Laboratory data

Measurements on Ba8Ta6Ni0.25Mg0.75O24 (ceramic, at microwave frequency) yield a static permittivity of 24.2.
Measurements on CaCO3 (R-3c, calcite, in the basal plane) yield a static permittivity of 8.58.